Laboratory data

Experiments find that Na4V2O7 (298 K) has a standard entropy of 318 J/(mol K).